Laboratory data

Task: give the experimental result for NiFeCrO4 (spinel, sample very weakly magnetic at room temperature).
Answer: Curie temperature 598 K

Q: What Curie temperature has been measured for Cd0.5Ni0.5Fe2O4 (Fd-3m, polycrystal, spinel)?
A: 548 K.

Q: What Curie temperature has been measured for Ni44Mn31Ga19Co6 (approximate, nominal composition, typical of samples along a rod with varying Mn/Ga ratio)?
A: 435 K.

Task: give the experimental result for Fe (Im-3m, bcc (α)).
Answer: Curie temperature 1042 K